Experimental results

composition	melting point (lab-measured) [°C]
Cr2B5	1999
MnSe (cubic)	1460
Sm (Im-3m, bcc)	1072
NaNbO3	1412
GaP (F-43m, zinc blende, congruent, under dissociation vapour pressure of about 35 atm)	1467
W2C (hexagonal close-packed)	2850
CaBr2 (some decomposition occurs)	730
TiB2	3217
KNiF3	1130
Sm2O3	2350
Na3AlF6 (cryolite)	1010
Hg3Tl2S4 (incongruent)	375
Pb (Fm-3m, fcc)	327.4
Bi0.6Tl0.4 (δ)	214
LiBaF3 (incongruent)	850
TlBr	455
Gd2Te3	1255
Ru	2311
BeAl2O4 (chrysoberyl, Cr-doped (alexandrite))	1870
Mg3(PO4)2	1383
NpCl3 (approximate)	800
Cu3In5Se9	1025
Pt0.807Ru0.193 (solidus temperature)	1815
LiCN (orthorhombic)	160